compound, source, magnetic order
"CeRh0.2Pd0.8In (P-62m, ZrNiAl type)", lab-measured, antiferromagnetic